When NiFeGa0.267Al0.733O4 (Fd-3m, spinel) is measured, the density is 5.2 g/cm³.

Researchers measured Mn4SiO7 (welinite) and found that its density is 4.5 g/cm³.

When CaSO4 (anhydrite, specific gravity of mineral) is measured, the density is 2.9 g/cm³.

When Nb2O4SO4 is measured, the density is 3.6 g/cm³.

Researchers measured Li3N (hexagonal) and found that its density is 1.3 g/cm³.

When ZnS (P63mc, wurtzite, specific gravity of mineral, 298 K) is measured, the density is 4 g/cm³.

Researchers measured WBr2O and found that its density is 6.1 g/cm³.

Researchers measured NdS2 and found that its density is 5.3 g/cm³.

Researchers measured ThSiO4 (I41/amd, α, zircon type (thorite), hydrothermal) and found that its density is 6.7 g/cm³.

When Cs2SO4 (298 K) is measured, the density is 4.2 g/cm³.

Researchers measured ZnFe2O4 (franklinite) and found that its density is 5.3 g/cm³.

Researchers measured Mn2SiO4 (300 K) and found that its density is 4.1 g/cm³.

When CaWO4 (tetragonal, 293 K) is measured, the density is 6.1 g/cm³.

When KCl (sylvite) is measured, the density is 2 g/cm³.

Researchers measured CuTlS2 (I-42d, chalcopyrite) and found that its density is 6.3 g/cm³.

Researchers measured Er and found that its density is 9.1 g/cm³.